compound	diffusion prefactor D0 (experimental) [cm²/s]
Cu (for Ni)	2.3
Fe (fcc, for Fe)	0.5